Measured properties

Researchers measured Dy (4d, for Dy) and found that its core-level binding energy is 152.4 eV.

When SiC (F-43m, film, (001) face, 3C, C 1s, bulk component, Si-rich 3x2 surface, for C) is measured, the core-level binding energy is 282.9 eV.